Measured properties

By experiment, one obtains for V2O3 (antiferromagnetic insulating phase, for V) an ordered moment of 1.2 μB. By experiment, one obtains for USb0.9Te0.1 (Fm-3m, NaCl type, ++- modulated multiaxial structure, for U, along [111], 1.5 K) an ordered moment of 2.9 μB. By experiment, one obtains for La2CuO4 (orthorhombic, low temperature, oxygen off-stoichiometric sample with Neel temperature about 200 K, for Cu) an ordered moment of 0.35 μB. By experiment, one obtains for LaVO3 (C-type antiferromagnetic phase, approximate, for V) an ordered moment of 1.3 μB. By experiment, one obtains for FePd (P4/mmm, CuAu type, ordered state, for Fe) an ordered moment of 2.9 μB. By experiment, one obtains for Cr2O3 (extrapolated to 0 K, for Cr) an ordered moment of 2.8 μB. By experiment, one obtains for NiFe2O4 (Fd-3m, inverse spinel, octahedral B site, for Fe) an ordered moment of 4.7 μB. By experiment, one obtains for Fe3Al (Fm-3m, DO3, Fe_I site, spin moment, corrected to perfect atomic order, for Fe, 300 K) an ordered moment of 1.8 μB. Measurements on Nd2Fe11.96Si2.04B (P42/mnm, 4f site, for Nd, 8 K) yield an ordered moment of 1.8 μB. Measurements on ErRh4B4 (long-range ordered component, for Er, 0.05 K) yield an ordered moment of 5.6 μB. By experiment, one obtains for Fe3Al (Fm-3m, ordered Fe3Al type, beta1 site, eight Fe nearest neighbours, for Fe, 298 K) an ordered moment of 2.1 μB. By experiment, one obtains for NiO (antiferromagnetic ordered phase, for Ni) an ordered moment of 1.9 μB. By experiment, one obtains for YBa2Cu3O6 (for Cu) an ordered moment of 0.48 μB. Measurements on Pr2CuO4 (tetragonal, well below Neel temperature, for Cu) yield an ordered moment of 0.4 μB. Measurements on MnO (AF rB1 (rhombohedrally distorted B1), for Mn) yield an ordered moment of 4.5 μB. By experiment, one obtains for Ho2Ru2O7 (Fd-3m, pyrochlore, below 1.4 K, for Ho) an ordered moment of 6.3 μB. Measurements on KCuF3 (P4/mbm, tetragonal polytype, P4/mbm, for Cu) yield an ordered moment of 0.46 μB. Measurements on Cr (maximum moment in bulk, for Cr) yield an ordered moment of 0.59 μB. By experiment, one obtains for BaMnF4 (for Mn, 4.7 K) an ordered moment of 4.8 μB. Measurements on BaFeF4 (Cmc21, for Fe, 4.2 K) yield an ordered moment of 4.1 μB. By experiment, one obtains for PbCrO3 (Pm-3m, cubic perovskite, for Cr) an ordered moment of 2.1 μB. Measurements on Lu2Fe14B (Fe4 site (8j2), for Fe, 77 K) yield an ordered moment of 3.6 μB. Measurements on Fe1.068Te (average per Fe, for Fe) yield an ordered moment of 2.2 μB. By experiment, one obtains for CaMnO3 (perovskite, for Mn) an ordered moment of 2.6 μB. By experiment, one obtains for La0.6Sr0.4FeO2.962 (powder, rhombohedral, air-quenched from 900 C, for Fe, 298 K) an ordered moment of 2.1 μB. By experiment, one obtains for MnPt3 (Pm-3m, Cu3Au type, for Mn) an ordered moment of 3.6 μB. By experiment, one obtains for YCo5 (P6/mmm, CaCu5 type, 2c site, for Co) an ordered moment of 1.8 μB. By experiment, one obtains for DyBa2Cu3O7 (for Dy, along c, 0 K) an ordered moment of 6.9 μB. Measurements on Pd2MnIn (Fm-3m, cubic, for Mn, 4.2 K) yield an ordered moment of 4.3 μB. Measurements on CsMnF4 (powder, for Mn, 2.2 K) yield an ordered moment of 4 μB. By experiment, one obtains for Fe3Al (Fe_A site, simple-cubic sublattice, for Fe) an ordered moment of 1.5 μB. By experiment, one obtains for Er (helical basal-plane component of conical spiral structure, not total moment, for Er, in the basal plane, 4.2 K) an ordered moment of 4.3 μB.